{"formula": "FePt (P4/mmm, film, L10, K1, chemical order parameter 0.79, 14 nm thick, 298 K)", "source": "experimental", "magnetic anisotropy constant [MJ/m³]": 4}
{"formula": "Fe0.94Co0.06 (Im-3m, film, bcc, 12 nm epitaxial film on GaAs(001), as-deposited)", "source": "experimental", "magnetic anisotropy constant [MJ/m³]": 0.035}
{"formula": "PbFe12O19 (298 K)", "source": "experimental", "magnetic anisotropy constant [MJ/m³]": 0.22}
{"formula": "(Gd0.95Tb0.05)24Fe76 (amorphous, film, uniaxial, growth-dependent)", "source": "experimental", "magnetic anisotropy constant [MJ/m³]": 0.035}
{"formula": "Mg0.25Fe2.75O4 (K1, 88 K)", "source": "experimental", "magnetic anisotropy constant [MJ/m³]": 0.0014}
{"formula": "MnAl (K1)", "source": "experimental", "magnetic anisotropy constant [MJ/m³]": 1}
{"formula": "Co0.8Fe2.2O4 (298 K)", "source": "experimental", "magnetic anisotropy constant [MJ/m³]": 0.34}
{"formula": "Ni2MnGa (austenite, austenite phase)", "source": "experimental", "magnetic anisotropy constant [MJ/m³]": 0.027}
{"formula": "Ni0.745Fe0.255 (cooled at 1.2 C/h, more nearly ordered, 298 K)", "source": "experimental", "magnetic anisotropy constant [MJ/m³]": -0.003}
{"formula": "Sm3Fe5O12 (298 K)", "source": "experimental", "magnetic anisotropy constant [MJ/m³]": -0.002}
{"formula": "Mn0.38Ni0.39Fe2.23O4 (K1, 90 K)", "source": "experimental", "magnetic anisotropy constant [MJ/m³]": -0.011}
{"formula": "MnBi", "source": "experimental", "magnetic anisotropy constant [MJ/m³]": 1.2}